Values from experiment

GaAs (at 1060 nm) by measurement -> refractive index 3.4
KH2PO4 (at 404.7 nm, in the basal plane, 297.85 K) by measurement -> refractive index 1.5234
InSb (F-43m, zincblende, infrared) by measurement -> refractive index 4
Tb2O3 (ceramic) by measurement -> refractive index 1.94
Cs6Th(SO4)5(H2O)3 (greatest principal value) by measurement -> refractive index 1.538
YVO4 (at 589 nm, greatest principal value) by measurement -> refractive index 2.2285
NaAlSi2O6 (at 589 nm, jadeite, relatively pure natural mineral, approximate, greatest principal value) by measurement -> refractive index 1.666
GaAs (at 299792 nm, at 1 THz) by measurement -> refractive index 3.61